Experiments find that CaCO3 (aragonite, natural mineral, given as specific gravity) has a density of 3 g/cm³.
Experiment gives LuVO4 (I41/amd, zircon-type, X-ray density, 296 K) a density of 6.3 g/cm³.
Experiment gives WO3 (film, anodic passive film on the metal) a density of 6.5 g/cm³.
Experiments find that EuI2 (Pbca, orthorhombic) has a density of 5.5 g/cm³.
Experiments find that H2O (P63/mmc, ice Ih) has a density of 0.93 g/cm³.
Experiment gives Ag2S (acanthite) a density of 7.2 g/cm³.
Experiments find that SrSO4 (celestine, specific gravity of mineral) has a density of 4 g/cm³.
Experiments find that Mn(OH)2 has a density of 3.3 g/cm³.
Experiment gives Th (induction melted, 298 K) a density of 12 g/cm³.
Experiments find that Ba0.95Ce0.05Ti0.9875O3 (Pm-3m, ceramic, cubic perovskite, X-ray density, conventionally sintered, 298 K) has a density of 6 g/cm³.
Experiment gives BaTiO3 (with 0.45 wt% Fe2O3) a density of 6 g/cm³.
Experiment gives FeSO4(H2O)7 (melanterite, specific gravity) a density of 1.9 g/cm³.
Experiments find that ZrO2 (P21/c, monoclinic) has a density of 5.8 g/cm³.
Experiment gives Fe3O4 a density of 4.9 g/cm³.
Experiments find that Cr3Si has a density of 6.4 g/cm³.
Experiment gives Eu5Sn3S12 (orthorhombic, directly measured) a density of 5.3 g/cm³.
Experiment gives NiAl (Pm-3m, B2) a density of 6 g/cm³.
Experiment gives CdLa2O2Se2 (tetragonal, calculated from X-ray cell) a density of 6.2 g/cm³.
Experiment gives Li (bcc, 298 K) a density of 0.54 g/cm³.
Experiment gives C (amorphous, film, a-C, pulsed laser deposited, 70-95% sp3) a density of 2.4 g/cm³.
Experiments find that Cu2SrGeS4 (trigonal, calculated from X-ray cell) has a density of 4.1 g/cm³.
Experiments find that PbWO4 (I41/a, scheelite, 298 K) has a density of 8.4 g/cm³.
Experiment gives BaGeS3 (orthorhombic, calculated from X-ray cell) a density of 3.8 g/cm³.
Experiments find that Bi2S3 (bismuthinite, specific gravity of mineral) has a density of 6.8 g/cm³.